Co2TiO4 (for Co, 1273 to 1473 K) was studied experimentally, and its diffusion prefactor D0 equals 50000 cm²/s.
Fe (bcc, for C) was studied experimentally, and its diffusion prefactor D0 equals 0.02 cm²/s.